Laboratory data

KAlSi3O8 (potassium feldspar) | measured | heat capacity 218 J/(mol K)
Sn (at about 50 C, 323 K) | measured | heat capacity 27.3 J/(mol K)
U (mean over 0-100 C, 273 to 373 K) | measured | heat capacity 27.8 J/(mol K)
S (orthorhombic (octahedral), specific heat relative to water) | measured | heat capacity 21.9 J/(mol K)
Na2O2 (298 K) | measured | heat capacity 89.33 J/(mol K)
MnF2 (rutile type, 298 K) | measured | heat capacity 67.94 J/(mol K)
Yb (298 K) | measured | heat capacity 25.14 J/(mol K)
CaSO4(H2O)2 (gypsum, 298 K) | measured | heat capacity 190 J/(mol K)
AlN (hexagonal) | measured | heat capacity 29.2 J/(mol K)
Pd (technically pure, 298 K) | measured | heat capacity 25.6 J/(mol K)
Ti2O3 (298 K) | measured | heat capacity 97.4 J/(mol K)
PdO (P42/mmc, 298 K) | measured | heat capacity 31.4 J/(mol K)
C (graphite, 298 K) | measured | heat capacity 8.65 J/(mol K)
Co (293 K) | measured | heat capacity 25.8 J/(mol K)
TiO (298 K) | measured | heat capacity 39.96 J/(mol K)
Cu (oxygen-free, hardened) | measured | heat capacity 24.1 J/(mol K)